Values from experiment

Xe (solid, solid xenon, from conduction band minimum V0 relative to vacuum) by measurement -> electron affinity 0.39 eV
CuI by measurement -> electron affinity 3 eV
CdSe by measurement -> electron affinity 4.95 eV
InP (p-type) by measurement -> electron affinity 4.38 eV
ZnO by measurement -> electron affinity 4.5 eV
ZnO by measurement -> electron affinity 4.45 eV
C (Fd-3m, diamond, 300 K) by measurement -> electron affinity 0.2 eV
C (Fd-3m, (111) face, diamond, hydrogen-terminated 1x1:H surface) by measurement -> electron affinity -1.27 eV